- Si (Si(100) wafer): Poisson's ratio (lab-measured) 0.278
- H2O (ice): Poisson's ratio (lab-measured) 0.34
- TiN: Poisson's ratio (lab-measured) 0.208
- CaO (isotropic average from elastic moduli, 900 K): Poisson's ratio (lab-measured) 0.218
- C (Fd-3m, diamond, diamond indenter): Poisson's ratio (lab-measured) 0.07
- Co (α, hcp): Poisson's ratio (lab-measured) 0.31
- KF (Fm-3m, polycrystal, NaCl structure, Voigt-Reuss-Hill average of single-crystal constants, 298 K): Poisson's ratio (lab-measured) 0.275
- TiC (near-stoichiometric): Poisson's ratio (lab-measured) 0.19
- Al (Fm-3m, polycrystal, fcc, 298 K): Poisson's ratio (lab-measured) 0.35
- Ni (polycrystal, hard): Poisson's ratio (lab-measured) 0.31
- SiC (ceramic, hot-pressed): Poisson's ratio (lab-measured) 0.16
- C (Fd-3m, diamond, 298 K): Poisson's ratio (lab-measured) 0.07